## Zr75Rh25 (amorphous, liquid-quenched)
Experimental results
superconducting temperature: 4.55 K

## Ta2C (L'_3)
Experimental results
superconducting temperature: 3.26 K

## NbN0.927 (48.1 at.% N, nitrided wire, sharp transition)
Experimental results
superconducting temperature: 16.5 K

## Al5Nb34Ti35V5Zr21 (bcc)
Experimental results
superconducting temperature: 6.47 K

## N0.74Nb0.9Zr0.1
Experimental results
superconducting temperature: 14.42 K

## Nb3Sn (polycrystal, A15, midpoint, doped with 4 at.% Ta)
Experimental results
superconducting temperature: 17.8 K

## CuS2 (Pa-3, pyrite)
Experimental results
superconducting temperature: 1.51 K

## B4Ru4Sc (LuRu4B4 type (tI72))
Experimental results
superconducting temperature: 7.2 K